Values from experiment

GaAs (heavy holes) by measurement -> hole mass 0.34 m_e
GaSb (F-43m, zincblende, light holes) by measurement -> hole mass 0.044 m_e
Hg0.9Cd0.1Te (6.5e+18 carriers per cm³, p-type, heavy holes) by measurement -> hole mass 0.53 m_e
GaN (P63mc, wurtzite, bare mass, isotropically averaged, heavy holes) by measurement -> hole mass 0.54 m_e
HgTe (along [100], 4.2 K) by measurement -> hole mass 0.32 m_e
GaAs (cubic, light holes) by measurement -> hole mass 0.08 m_e
PbTe (Fm-3m, rock salt, L valley, longitudinal, 4.2 K) by measurement -> hole mass 0.24 m_e
AgBr (polaron mass) by measurement -> hole mass 1.1 m_e
Pb0.12Sn0.88Te (7.5e+20 carriers per cm³, electric susceptibility mass, p-type, 77 K) by measurement -> hole mass 0.28 m_e
InSb (heavy hole, along [100]) by measurement -> hole mass 0.34 m_e
GaN (P63mc, wurtzite, crystal-field split-off hole, along c) by measurement -> hole mass 0.3 m_e
GaAs (split-off) by measurement -> hole mass 0.14 m_e